Measured properties

Measurements on BaTiO3 yield a melting point of 1891 K.
Measurements on SeF6 (under 1500 mm Hg) yield a melting point of 238.6 K.
By experiment, one obtains for LiClO3 (I) a melting point of 402 K.
Measurements on BCl3 yield a melting point of 166.15 K.